Reported measurements

Task: give the experimental result for Sb2Te3 (rhombohedral, Pb- or In-doped, along c, 298 K).
Answer: thermal conductivity 2.4 W/(m K)

Task: give the experimental result for Sn (white, 273 K).
Answer: thermal conductivity 67.5 W/(m K)

Q: What thermal conductivity has been measured for Pt (polycrystal, 99.8% purity, 373 K)?
A: 72.7 W/(m K).

Task: give the experimental result for Ti2AlN (sample with high residual resistivity ratio, 298 K).
Answer: thermal conductivity 60 W/(m K)